Measured properties

## GaAs (F-43m, zincblende, excess arsenic pressure, for Mn)
Measured results
diffusion prefactor D0: 0.65 cm²/s

## Zr (Im-3m, polycrystal, β, for Nb, 1503 to 1908 K)
Measured results
diffusion prefactor D0: 0.00078 cm²/s

## NiO (polycrystal, for Ni)
Measured results
diffusion prefactor D0: 0.0005 cm²/s

## Ni (low-temperature regime, from jump frequencies in dilute Ni alloys, for H, 120 to 155 K)
Measured results
diffusion prefactor D0: 0.00011 cm²/s

## Si (chemical diffusion, for Li, 1073 to 1623 K)
Measured results
diffusion prefactor D0: 0.0025 cm²/s

## PbO (polycrystal, for Pb, 673 to 863 K)
Measured results
diffusion prefactor D0: 100000 cm²/s

## Si (intrinsic, low As concentration (C < ni), for As)
Measured results
diffusion prefactor D0: 22.9 cm²/s

## Co (for Co, 1273 to 1573 K)
Measured results
diffusion prefactor D0: 0.2 cm²/s

## Fe (α, for N)
Measured results
diffusion prefactor D0: 0.004 cm²/s

## Zr (polycrystal, for Zr, 1173 to 1473 K)
Measured results
diffusion prefactor D0: 3.1e-05 cm²/s

## CoO (chemical diffusion, not self-diffusion, for Co)
Measured results
diffusion prefactor D0: 0.0093 cm²/s

## GaSb (for Li, 550 to 930 K)
Measured results
diffusion prefactor D0: 0.12 cm²/s

## U (Im-3m, polycrystal, γ, for Nb, 1064 to 1375 K)
Measured results
diffusion prefactor D0: 0.0487 cm²/s

## Zr (P63/mmc, α, below 873 K, for Co, in the basal plane)
Measured results
diffusion prefactor D0: 1200 cm²/s

## Nb (for V, 1273 to 1673 K)
Measured results
diffusion prefactor D0: 2.21 cm²/s

## Fe0.904Ni0.096 (for Ni, 1173 to 1473 K)
Measured results
diffusion prefactor D0: 1.4 cm²/s